The band gap is 0 eV for Ti75Nb25 and 0 eV for NbRh.